Values from experiment

| formula | bond length [Å], lab-measured |
|---|---|
| Y3Si3O10(OH) (P21/c, monoclinic, P21/n, average over 7-coordinate Y1, Y2 sites, for Y-O) | 2.32 |
| Cs2TcOCl5 (equatorial Cl, cis to oxide, for Tc-Cl) | 2.36 |
| Yb2SiO5 (RE Oxy B type, mean around non-silicate oxygen, 4-coordinated by Yb, for Yb-O) | 2.24 |
| CuB2O4 (equatorial Cu-O in elongated CuO6 octahedron, for Cu-O) | 1.94 |
| BaMnFeF7 (P21/c, mean of octahedron, for Mn-F) | 2.12 |
| YB12 (Fm-3m, UB12 type, for Y-B) | 2.783 |
| NaAlSi3O8 (high albite, mean over T1m tetrahedron, disordered Si/Al, Amelia, for (Si,Al)-O) | 1.644 |
| PbFCl (P4/nmm, PbFCl type, for Pb-F) | 2.52 |
| MnF3 (longest pair in distorted octahedron, for Mn-F) | 2.09 |
| CoHg(SCN)4 (for N-C) | 1.207 |
| V6O11 (Magnéli, metallic phase, V1-V2 sites, metallic phase, for V-V, 298 K) | 2.77 |
| Zr70Ni10Au20 (amorphous, for Zr-Au) | 2.88 |